Laboratory data

compound	Debye temperature (lab-measured) [K]
Rb (Im-3m, bcc)	55
Ta0.335Nb0.335Hf0.11Zr0.11Ti0.11 (calorimetric)	225